Laboratory data

| formula | Curie-Weiss temperature [K], measured |
|---|---|
| Gd2Cl3 | -180 |
| PuC | -70 |
| Mn2O3 (γ, approximate) | -150 |
| Ba3CuSbO9 (printed as magnitude, antiferromagnetic coupling) | -55 |
| ErPt2Si2 | 26 |